Measured properties

formula & method & Schottky barrier for electrons [eV] \\
\hline
GaN (film, unintentionally doped n-type, approximate, with Pt) & experiment & 1 \\
Si (1e+18 carriers per cm³, n-type, sputter cleaned before Nb deposition, with Nb) & experiment & 0.41 \\
ZnS (vacuum cleaved, with Al, 300 K) & experiment & 0.8 \\
Si (with TiSi2) & experiment & 0.58 \\
Si ((111) face, n-type Si, with TiSi2) & experiment & 0.57 \\
Si (n-type Si, electrochemically deposited polycrystalline metal, with Cd) & experiment & 0.78 \\
Si (n-type, with ErSi1.7) & experiment & 0.28 \\
SiC (P63mc, 4H, Si-face, monolayer graphene contact, CVD, with C) & experiment & 1.16 \\
Si ((111) face, n-type, with Cr) & experiment & 0.52 \\
Si ((100) face, epitaxial (100) silicide, tentatively 6-fold interface, with NiSi2) & experiment & 0.4 \\
Si (n-type; average where reported values spread, with Rh, 300 K) & experiment & 0.72 \\
GaN (film, zero-field barrier from reverse current, 150-300 K, with Ni) & experiment & 1.2 \\
SiC (P63mc, 6H, n-type, linear fit in T, with Ni, 300 K) & experiment & 1.1 \\
SiC (4H, n-type, Si-face, with Au) & experiment & 1.81 \\
SiC ((0001) face, 1e+16 carriers per cm³, 6H, n-type, Ti contact annealed at 700 C for 60 min, interface possibly reacted, with Ti) & experiment & 1.04 \\
GaAs (n-type, Au deposited at 77 K, ideality factor 1.17, with Au, 298 K) & experiment & 0.95 \\